{"formula": "Ca2B5O9(OH)(H2O) (tyretskite, monoclinic polytype)", "source": "experimental", "unit cell": "a = 10.79 Å, b = 6.52 Å, c = 12.36 Å"}
{"formula": "Bi2O3 (β, tetragonal)", "source": "experimental", "unit cell": "a = 10.93 Å, c = 5.67 Å"}
{"formula": "Th3Pd5 (P-62m, Th3Pd5 type)", "source": "experimental", "unit cell": "a = 7.15 Å, c = 3.9 Å"}
{"formula": "NaNbO3 (powder, orthorhombic, Pmc21, 523 K)", "source": "experimental", "unit cell": "a = 7.81 Å, b = 5.53 Å, c = 5.56 Å"}
{"formula": "Ba(Y0.5Re0.5)O3 (perovskite, (NH4)3FeF6 structure)", "source": "experimental", "unit cell": "a = 8.37 Å"}
{"formula": "CaZn2(AsO4)2(H2O) (prosperite)", "source": "experimental", "unit cell": "a = 19.24 Å, b = 7.73 Å, c = 9.77 Å"}
{"formula": "CaTiSiO5 (titanite)", "source": "experimental", "unit cell": "a = 6.55 Å, b = 8.7 Å, c = 7.43 Å"}
{"formula": "RbFeF4 (TlAlF4-related, Pbma setting)", "source": "experimental", "unit cell": "a = 7.62 Å, b = 7.62 Å, c = 6.25 Å"}
{"formula": "W2C (P-3m1, α, C6 type, at 33.3 at.% C)", "source": "experimental", "unit cell": "a = 3 Å, c = 4.73 Å"}
{"formula": "Ba2LiReO6 (cubic ordered perovskite)", "source": "experimental", "unit cell": "a = 8.12 Å"}
{"formula": "Y2Tb2(Si2O7)S3 (tetragonal)", "source": "experimental", "unit cell": "a = 11.68 Å, c = 13.64 Å"}
{"formula": "VNi3 (I4/mmm, TiAl3 type (DO22))", "source": "experimental", "unit cell": "a = 3.55 Å"}
{"formula": "PuO2 (Fm-3m, fluorite, 298 K)", "source": "experimental", "unit cell": "a = 5.4 Å"}
{"formula": "Ni53Mn25Ga22 (I4/mmm, powder, tetragonal, 100 K)", "source": "experimental", "unit cell": "a = 3.84 Å, c = 6.62 Å"}
{"formula": "Bi2Sm2Ti3O12 (I4/mmm, Aurivillius)", "source": "experimental", "unit cell": "a = 3.8 Å, c = 32.71 Å"}
{"formula": "Pb(Fe0.5Ta0.5)O3", "source": "experimental", "unit cell": "a = 4.01 Å"}